Experimental results

In the laboratory, La(Mn0.5Ru0.5)O3 (perovskite type) shows a unit cell of a = 7.84 Å. In the laboratory, EuAuP (P63/mmc, powder, Ni2In type) shows a unit cell of a = 4.31 Å, c = 8.26 Å. In the laboratory, PdNiAs (P-62m, majakite) shows a unit cell of a = 6.07 Å, c = 7.2 Å. In the laboratory, Sn3O2(OH)2 (hydroromarchite) shows a unit cell of a = 7.98 Å, c = 9.17 Å. According to lab measurements, Cu1.77S (digenite, deformed fluorite, S-rich side, 298 K) has a unit cell of a = 5.55 Å. According to lab measurements, NaCd2Si3O8(OH) (pectolite type, triclinic, hydrothermally synthesized) has a unit cell of a = 7.85 Å, b = 6.98 Å, c = 6.92 Å. In the laboratory, CaO (fcc, 298 K) shows a unit cell of a = 4.81 Å. According to lab measurements, TlDySe2 (R-3m, α-NaFeO2 type) has a unit cell of c = 23.13 Å.